Measured properties

| formula | quadrupole splitting [mm/s], experimental |
|---|---|
| YFe0.04Co3.96B (6i site, for Fe, 295 K) | 0.59 |
| Fe9(PO4)O8 (Fe(5) tetrahedral Fe(II), fit model II, for Fe, 292 K) | 1.9 |
| SnO2 (crystalline, for Sn) | 0.5 |
| (Al0.98Fe0.02)2SiO5 (kyanite, octahedral Fe3+, for Fe, 298 K) | 0.99 |